Values from experiment

According to lab measurements, LaCu3Fe4O12 (Im-3, cubic AA'3B4O12-type perovskite) has a unit cell of a = 7.429 Å.
In the laboratory, PrBa2Cu3O6.98 (orthorhombic, 10 K) shows a unit cell of a = 3.863 Å, b = 3.918 Å, c = 11.65 Å.
In the laboratory, CrCl3 (R-3, BiI3 type, 225 K) shows a unit cell of a = 5.942 Å, c = 17.333 Å.
In the laboratory, MgRbP3O9 shows a unit cell of a = 7.177 Å, b = 11.981 Å, c = 9.339 Å.
In the laboratory, RuAsSe (arsenopyrite type, 298 K) shows a unit cell of b = 6.067 Å.
In the laboratory, Ti30Mn50V20 (P63/mmc, C14 Laves) shows a unit cell of a = 4.86 Å, c = 7.956 Å.
According to lab measurements, Hg4SiS6 (monoclinic) has a unit cell of a = 12.302 Å.
In the laboratory, SmRu3B2 (P6/mmm, hexagonal CeCo3B2 type) shows a unit cell of a = 5.514 Å.
In the laboratory, Nd3Te4 (I-43d, Th3P4 type) shows a unit cell of a = 9.43 Å.
In the laboratory, Ag (cubic, 300 K) shows a unit cell of a = 4.08 Å.
In the laboratory, AgTb5S8 (I-43d, Th3P4 type) shows a unit cell of a = 8.35 Å.
In the laboratory, ZrTiO4 (ceramic, ordered (low-temperature form), slow cooled, cation-ordered) shows a unit cell of a = 4.81 Å, b = 5.38 Å, c = 5.03 Å.
According to lab measurements, CaMnO2.972 (powder, orthorhombic perovskite) has a unit cell of a = 5.281 Å, c = 5.267 Å.
In the laboratory, K3Na2LiTeO6 shows a unit cell of a = 9.283 Å, b = 11.874 Å, c = 6.787 Å.
In the laboratory, Ag0.25Au0.25Pd0.5 (0 °C intercept of fit to measurements from about 25 °C upwards, 273 K) shows a unit cell of a = 3.976 Å.
According to lab measurements, Cs2Hg3Se4 (high-pressure phase, Ibam) has a unit cell of a = 6.434 Å, b = 12.003 Å, c = 14.687 Å.
According to lab measurements, ZrH1.5 (δ, face-centered cubic, delta phase, nominal composition, 298 K) has a unit cell of a = 4.778 Å.
In the laboratory, NaFeP2O7 (I (low temperature)) shows a unit cell of a = 7.11 Å, b = 10 Å, c = 8.08 Å.
In the laboratory, Te (chain structure) shows a unit cell of a = 4.45 Å.
According to lab measurements, GaN (hexagonal) has a unit cell of a = 3.2 Å.
According to lab measurements, CaMn6SiO12 (I41/acd, neltnerite) has a unit cell of a = 9.464 Å, c = 18.854 Å.
In the laboratory, LuVO4 (I41/amd, zircon) shows a unit cell of a = 7.026 Å, c = 6.231 Å.
According to lab measurements, Cu2Mg2(CO3)(OH)6(H2O)2 (callaghanite) has a unit cell of a = 10.006 Å, b = 11.752 Å, c = 8.213 Å.
According to lab measurements, Co0.5Fe0.5As2 (safflorite, marcasite type) has a unit cell of a = 5.231 Å, b = 5.953 Å, c = 2.962 Å.